Values from experiment

composition, source, refractive index
"AlPO4 (at 589 nm, berlinite, in the basal plane)", experimental, 1.524